Measured properties

compound, source, density [g/cm³]
Ga2S3 (298 K), measured, 3.65
"HgS (β, metacinnabar)", measured, 7.73
"SiO2 (amorphous, fused silica)", measured, 2.18
"Fe3Al2(SiO4)3 (Ia-3d, garnet)", measured, 4.319
"Na2Ca(SO4)2 (C2/c, glauberite)", measured, 2.8
"Ca10(PO4)6(OH)2 (P63/m, hydroxyapatite)", measured, 3.16
CoF2 (tetragonal), measured, 4.46
"CsGaSnS4 (β, cubic, calculated from X-ray cell)", measured, 3.747
"Cu2SiS3 (hexagonal (wurtzite), X-ray density from lattice parameters)", measured, 3.89
"SnO2 (P42/mnm, cassiterite, specific gravity, natural mineral)", measured, 6.95
"CO2 (solid, 163 K)", measured, 1.607
"Li3P (Na3As type, 298 K)", measured, 1.43